SiC (ceramic, α, sintered, 98% dense, 298 K) | lab-measured | Young's modulus 401 GPa
CaF2 (typical value) | lab-measured | Young's modulus 90 GPa